Experimental results

| composition | longitudinal speed of sound [m/s], measured |
|---|---|
| Al68.7Pd21.7Mn9.6 (icosahedral quasicrystal) | 6530 |
| PbNb2O6 (ceramic) | 3300 |
| Fe | 5920 |
| SiC (ceramic) | 12200 |
| SiO2 (amorphous, fused silica) | 5970 |
| NaCN (Fm-3m, cubic, NaCl type (NaCN I), along [110], 413 K) | 3620 |
| BaTiO3 (ceramic, poled ceramic, along poling axis, constant D (piezoelectrically stiffened), along c, 298 K) | 5470 |
| ZnO (film, piezoelectrically stiffened, along c) | 6400 |
| Cu | 4560 |
| LiNbO3 (along c, 298 K) | 7308 |
| SiO2 (quartz, thickness oscillation of piezoelectric plate) | 5760 |
| Na2CoGeO4 (orthorhombic, along [010]) | 5260 |
| Si3N4 (ceramic, β, sintered, acicular grains in fine-grained matrix) | 10600 |
| PbTe (Fm-3m, rock salt, along [111], 300 K) | 2676 |
| Zn4Si2O7(OH)2(H2O) (hemimorphite, near a-c plane; along = direction cosines, along [-0.767,0.015,-0.641], 298 K) | 5596 |
| SiO2 (amorphous, silica glass) | 5970 |
| C (Fd-3m, polycrystal, diamond, CVD diamond, along [111]) | 18784 |
| Al | 6240 |
| MgAgSb (polycrystal) | 3708 |
| Al (polycrystal, fcc) | 6409 |
| SiO2 (quartz, average over crystal directions, 298 K) | 6050 |
| In (from elastic constants and density, along [100]) | 2495 |
| Fe (polycrystal, bcc) | 5912 |
| PbTe (Fm-3m, rock-salt) | 2910 |
| Ni (unmagnetised, soft, 293 K) | 5608 |
| Al (298 K) | 6200 |
| Al (polycrystal, isotropic, unbounded solid, 293 K) | 6420 |
| Sn (from measured elastic properties) | 3220 |
| TiO2 (P42/mnm, rutile, from elastic constants and density, along [110]) | 9923 |
| Nd (P63/mmc, α-La type (dhcp)) | 2720 |
| NaCl (rock salt, natural rock salt sample, 283 K) | 4580 |
| LiNbO3 (36° Y-cut, along 36° rotated Y-cut normal) | 7360 |